Experimental results

CoAsS (cobaltite) | measured | unit cell a = 5.582 Å, b = 5.582 Å, c = 5.582 Å
Y3Al4.1Ni0.9O11.1F0.9 (Ia-3d, garnet) | measured | unit cell a = 12.032 Å
La4(Si5.2Ge2.8O18)(TeO3)4 (triclinic) | measured | unit cell a = 8.15 Å, b = 12.892 Å, c = 14.32 Å
Ce6Si4Se17 (triclinic) | measured | unit cell a = 9.383 Å, b = 10.356 Å, c = 14.884 Å
Mg2Pr (Fd-3m, Cu2Mg type) | measured | unit cell a = 8.689 Å
Pb3Zn3TeO6(VO4)2 (cheremnykhite) | measured | unit cell a = 8.58 Å, b = 14.86 Å, c = 5.18 Å
Ti2Be17 (R-3m, Th2Zn17 type) | measured | unit cell a = 7.35 Å
PuTe3 (NdTe3 type) | measured | unit cell a = 4.343 Å, b = 25.55 Å, c = 4.343 Å
CdGeP2 (I-42d, chalcopyrite, 298 K) | measured | unit cell a = 5.741 Å, c = 10.775 Å
CuLa3SiS7 (hexagonal) | measured | unit cell c = 5.794 Å
TaS2 (beta, Cd(OH)Cl type) | measured | unit cell a = 3.32 Å
GdCo2 (Fd-3m, MgCu2 type) | measured | unit cell a = 7.258 Å
Cr2GaN (211 MAX phase) | measured | unit cell a = 2.87 Å, c = 12.7 Å
KAl3(SO4)2(OH)6 (alunite, typical value) | measured | unit cell c = 17.32 Å
RuSr2Gd1.5Ce0.5Cu2O10 (I4/mmm, polycrystal, Ru-1222, oxygen-deficient O10-δ, nominal Ce content, 75% 1222 phase) | measured | unit cell c = 28.59 Å
OsCl4 (P4332, cubic) | measured | unit cell a = 9.95 Å
Hg (β, tetragonal, 72 K) | measured | unit cell a = 3.991 Å
Pb2As2S5 (dufrénoysite) | measured | unit cell c = 8.37 Å
NaTl (Fd-3m, NaTl type) | measured | unit cell a = 7.487 Å
TiN (fcc) | measured | unit cell a = 4.23 Å
NiS (P63/mmc, powder, β, NiAs type, quenched from 485 °C) | measured | unit cell a = 3.439 Å, c = 5.348 Å
Ba3Si4Nb6O26 (P-62m) | measured | unit cell a = 9 Å, c = 7.89 Å
Ag0.93Cu1.07S (cubic (I), 469 K) | measured | unit cell a = 5.961 Å
CoPS (pyrite-type derivative, tetragonal, 298 K) | measured | unit cell a = 5.414 Å, c = 5.43 Å
NH4I (P4/nmm, B25 tetragonal, below -42.5 C) | measured | unit cell a = 6.18 Å, c = 4.37 Å
LiCu2O2 | measured | unit cell a = 5.73 Å, b = 2.86 Å, c = 12.4 Å
Ca0.548Sr0.452C2O4(H2O)2 (I4/m, powder, weddellite) | measured | unit cell a = 12.591 Å, c = 7.458 Å
Si (cF8) | measured | unit cell a = 5.431 Å
KVF3 (Pm-3m, cubic perovskite) | measured | unit cell a = 4.131 Å
(NH4)2KCrF6 (Fm-3m, cubic elpasolite) | measured | unit cell a = 8.898 Å
CdS (P63mc, wurtzite, 298 K) | measured | unit cell a = 4.135 Å, c = 6.749 Å
Cd0.4Tb2.4S4 (I-43d, Th3P4 type) | measured | unit cell a = 8.343 Å